Measured properties

composition & method & static permittivity \\
\hline
Al6Si2O13 (ceramic, mullite, at MHz frequency) & experiment & 6.4 \\
PbTiO3 (ceramic, sintered body) & experiment & 200 \\
Sr0.5Ba0.5Nb2O6 (at 1 kHz) & experiment & 400 \\
Al2O3 (film, approximate, insulating layer) & experiment & 9 \\
Na0.5Bi4.5Ti4O15 (ceramic, combustion-synthesised) & experiment & 82 \\
Al2O3 (α (sapphire), in the basal plane) & experiment & 9.4 \\
Ba3ZnTa2O9 (ceramic, with 1 mol% CaTiO3 added, microwave frequency) & experiment & 30 \\
BaGa0.2Fe11.8O19 (ceramic, M-type hexaferrite, 6.6% porous, sintered with 3 wt% Bi2O3) & experiment & 13.41 \\
SiO2 (quartz, at 500 Hz, along c) & experiment & 4.38 \\
BaGd2Ti4O12 (ceramic, at 1 MHz) & experiment & 68 \\
Dy2O3 (bixbyite, approximate value) & experiment & 11 \\
CdS (constant strain (clamped), along polar axis, along c) & experiment & 8.9 \\
Ba3ZnTa2O9 (ceramic, perovskite, hexagonal cell, at 12 GHz, sintered 1650 C, 2 h) & experiment & 30.2 \\
BeO (ceramic, 99.5% beryllia, at 25 GHz) & experiment & 6 \\
Al2O3 (ceramic, at 10 kHz, 1073 K) & experiment & 10.8 \\
Li2SO4(H2O) (monoclinic, K11 component) & experiment & 5.6 \\
KBr (10^2 to 10^10 Hz, 298 K) & experiment & 4.9 \\
SiO2 (low-temperature quartz, constant mechanical stress, along c) & experiment & 4.7 \\
MgO (periclase, at 1 MHz) & experiment & 9.7 \\
CdSe (hexagonal, point group 6mm, unclamped, along c) & experiment & 10.65 \\
Pb(Zr0.52Ti0.48)O3 (along polar axis, constant stress (free)) & experiment & 730 \\
SiO2 (amorphous, film, low-frequency value, thermally grown oxide) & experiment & 3.9 \\
TlCl (Pm-3m, CsCl type (B2), at 0.5 to 1 MHz) & experiment & 32 \\
Ba0.2Sr0.8TiO3 (ceramic, microwave frequency) & experiment & 363 \\